The bandgap is 1.79 eV for BiOI, 3.8 eV for La2Ti2O7, 7.78 eV for LiB3O5 and 2.88 eV for Bi2Mo3O12.